{"formula": "CeRh2Ge2 (for Ce)", "source": "experimental", "ordered moment [μB]": 2.15}
{"formula": "Fe1.67Ge (partially filled B8_2 type, Fe_I site, Fe_I' and Fe_I'' assumed identical, for Fe, 0 K)", "source": "experimental", "ordered moment [μB]": 1.4}